For SnMo6S8, the forbidden gap is zero.

For Gd2SnSe5, Eg = 1.7 eV.